Reported measurements

compound	Frenkel pair formation energy (measured) [eV]
CdTe (for Cd)	1.4
SrF2 (Fm-3m, fluorite, anion Frenkel pair, well below Tc, for F)	2.4
AgCl (Fm-3m, rocksalt, for Ag)	1.4
Al (derived from annealing after neutron irradiation at 4 K, for Al)	3.4
UO2 (Fm-3m, fluorite, for O)	3.4
SrCl2 (for Cl, 453 to 933 K)	1.8
BaF2 (for F, 423 to 773 K)	1.9